| composition | piezoelectric coefficient e15 [C/m²], measured |
|---|---|
| LiNbO3 (299 K) | 3.7 |
| ZnO (hexagonal, class 6mm) | -0.59 |
| ZnO | -0.48 |
| CdS (P63mc, wurtzite, computed from measured d and elastic constants) | -0.21 |
| CdS (hexagonal 6mm) | -0.21 |
| LiGaO2 (mm2) | -0.29 |
| LiTaO3 (trigonal) | 2.7 |